{"formula": "Cu0.903Zn0.097 (10 wt% Zn, 293 K)", "source": "lab-measured", "resistivity [μΩ cm]": 4}
{"formula": "Eu", "source": "lab-measured", "resistivity [μΩ cm]": 89.3}
{"formula": "AgMg3 (298 K)", "source": "lab-measured", "resistivity [μΩ cm]": 16.2}
{"formula": "Mo (1000 K)", "source": "lab-measured", "resistivity [μΩ cm]": 23.5}
{"formula": "Rh (Fm-3m, fcc, ideal resistivity, impurity part subtracted, 273.15 K)", "source": "lab-measured", "resistivity [μΩ cm]": 4.33}
{"formula": "Mo (573.2 K)", "source": "lab-measured", "resistivity [μΩ cm]": 12.5}
{"formula": "NbO (approximate, NbOx with x 0.98 to 1.02, 300 K)", "source": "lab-measured", "resistivity [μΩ cm]": 20}
{"formula": "Pd0.47Cu0.53 (atomically ordered, cold worked then heated at 300 C)", "source": "lab-measured", "resistivity [μΩ cm]": 3.5}